Reported measurements

Task: give the experimental result for YbMnBi2.
Answer: magnetic order antiferromagnetic

Q: What magnetic order has been measured for Tb (planar ferromagnet below Tc)?
A: ferromagnetic.

Q: What magnetic order has been measured for MnSO4(H2O) (powder)?
A: antiferromagnetic.

Q: What magnetic order has been measured for SmOs4Sb12?
A: ferromagnetic.

Q: What magnetic order has been measured for ZrZn2 (very weak itinerant ferromagnet)?
A: ferromagnetic.

Q: What magnetic order has been measured for MnS (γ)?
A: antiferromagnetic.

Task: give the experimental result for Mn0.88CoSi (Pnma, polycrystal, TiNiSi type, textured, zero field; metamagnetic, 150 K).
Answer: magnetic order antiferromagnetic

Q: What magnetic order has been measured for ZrZn2 (Fd-3m, C15, weak itinerant)?
A: ferromagnetic.

Q: What magnetic order has been measured for BiFeO3 (G-type with superimposed incommensurate cycloidal spiral)?
A: antiferromagnetic.

Q: What magnetic order has been measured for In2Mn2O7 (pyrochlore)?
A: ferromagnetic.

Q: What magnetic order has been measured for VCl2 (P-3m1, CdI2 type)?
A: antiferromagnetic.

Q: What magnetic order has been measured for MnSi (P213, B20, incommensurate long-wavelength (180 Å) helical order in zero field)?
A: antiferromagnetic.